Measured properties

Cu(UO2)2(AsO4)2(H2O)8 (P4/nmm, at 589 nm, metazeunerite, natural, Schneeberg; water content may vary, in the basal plane) by measurement -> refractive index 1.643
NH4H2AsO4 (at 656.3 nm, tetragonal, paraelectric, in the basal plane) by measurement -> refractive index 1.5721
Ca5(PO4)3F (P63/m, at 589 nm, fluorapatite, in the basal plane) by measurement -> refractive index 1.6357
Ca4(PO4)2O (at 589 nm, hilgenstockite, middle principal value) by measurement -> refractive index 1.645
GaSb (F-43m, zincblende, at band-gap photon energy, 298 K) by measurement -> refractive index 3.82
TlNO3 (at 589 nm, orthorhombic, greatest principal value) by measurement -> refractive index 1.869
SiO2 (at 589 nm, tridymite, natural low tridymite, minor Na, K, Al likely, least principal value) by measurement -> refractive index 1.482
CaF2 (Fm-3m, at 9000 nm, fluorite, 300 K) by measurement -> refractive index 1.3268